La₂O₂SO₄
Bandgap: 5.3 eV

Sr₂ZnSn₂OS₆
Bandgap: 3.52 eV

SrTiO₃
Bandgap: 3.2 eV

KOs₂O₆
Bandgap: 0 eV